Pb4SeBr6 has a gap of about 1.6 eV. With a gap of 2.3 eV, PbCrO4 is a semiconductor.